{"formula": "KH2PO4 (tetragonal, r63)", "source": "experimental", "Pockels coefficient [pm/V]": 11}
{"formula": "Sr0.75Ba0.25Nb2O6 (at 633 nm, r13, unclamped, absolute value)", "source": "experimental", "Pockels coefficient [pm/V]": 67}
{"formula": "CdTe (infrared)", "source": "experimental", "Pockels coefficient [pm/V]": 4.5}
{"formula": "NaClO3 (at 633 nm, r41, low frequency 10 kHz, 293 K)", "source": "experimental", "Pockels coefficient [pm/V]": 0.4}
{"formula": "CdS (wurtzite, r42, unclamped, 546-633 nm)", "source": "experimental", "Pockels coefficient [pm/V]": 3.7}
{"formula": "RbTiOPO4 (r42, unclamped)", "source": "experimental", "Pockels coefficient [pm/V]": 15}
{"formula": "LiNbO3 (at 633 nm, r22 unclamped, absolute value, congruent, doped 2.5 mol% ZrO2, 298 K)", "source": "experimental", "Pockels coefficient [pm/V]": 6.1}
{"formula": "Ag3AsS3 (at 632.8 nm, proustite, r22, unclamped)", "source": "experimental", "Pockels coefficient [pm/V]": 3.2}
{"formula": "La3Ga5.5Nb0.5O14 (r25 (r231), unclamped, 298 K)", "source": "experimental", "Pockels coefficient [pm/V]": 0.85}
{"formula": "CdS (at 633 nm, wurtzite, r33, clamped)", "source": "experimental", "Pockels coefficient [pm/V]": 2.4}
{"formula": "KH2PO4 (point group -42m, r63, clamped)", "source": "experimental", "Pockels coefficient [pm/V]": 9.7}
{"formula": "KNbO3 (at 633 nm, r33, unclamped, ferroelectric mm2 phase)", "source": "experimental", "Pockels coefficient [pm/V]": 64}
{"formula": "LiNbO3 (at 633 nm, 3m, r13, clamped (high frequency))", "source": "experimental", "Pockels coefficient [pm/V]": 8.6}
{"formula": "BaTiO3 (r42, clamped)", "source": "experimental", "Pockels coefficient [pm/V]": 840}
{"formula": "Ba2NaNb5O15 (at 633 nm, r33, clamped (high frequency))", "source": "experimental", "Pockels coefficient [pm/V]": 29}
{"formula": "CdS (at 632.8 nm, combination r113 - r333, not a single component; photoconducting crystal)", "source": "experimental", "Pockels coefficient [pm/V]": 2.7}